Measurements on KF (Fm-3m, rocksalt, adiabatic) yield a bulk modulus of 31 GPa. By experiment, one obtains for Al (approximate) a bulk modulus of 70 GPa. Measurements on Pb0.795Tl0.205 (from single-crystal elastic constants, 300 K) yield a bulk modulus of 41.7 GPa. By experiment, one obtains for LiF (powder, equation-of-state fit) a bulk modulus of 66.5 GPa.